Measured properties

[experimental] Mg (polycrystal, extruded rod, 323 to 673 K): linear thermal expansion coefficient = 26.8 10⁻⁶/K
[experimental] MgAl2O4 (mean, 293 to 973 K): linear thermal expansion coefficient = 9 10⁻⁶/K
[experimental] ZnS (in the basal plane, 60 to 243 K): linear thermal expansion coefficient = 4.25 10⁻⁶/K
[experimental] Cr (bcc): linear thermal expansion coefficient = 4.4 10⁻⁶/K
[experimental] Pd (Fm-3m, fcc, 293 K): linear thermal expansion coefficient = 11.8 10⁻⁶/K
[experimental] TiO2 (P42/mnm, rutile, along c, 290.5 K): linear thermal expansion coefficient = 9.943 10⁻⁶/K
[experimental] Ni (273 to 373 K): linear thermal expansion coefficient = 13.6 10⁻⁶/K
[experimental] Al2TiO5 (along c): linear thermal expansion coefficient = 11.5 10⁻⁶/K
[experimental] SiC (ceramic, density 3.1 g/cm3, 298 to 1173 K): linear thermal expansion coefficient = 3.8 10⁻⁶/K
[experimental] Ca2Mg5Si8O22(OH)2 (tremolite, along a, 297 to 973 K): linear thermal expansion coefficient = 12 10⁻⁶/K
[experimental] Cu (in-plane of sheet): linear thermal expansion coefficient = 17 10⁻⁶/K
[experimental] Bi (rhombohedral): linear thermal expansion coefficient = 13.4 10⁻⁶/K